Values from experiment

GdAg0.5In0.5 (dilute 119Sn impurity in host; relative to room-temperature CaSnO3 source, for Sn, 5 K) | measured | isomer shift 2.06 mm/s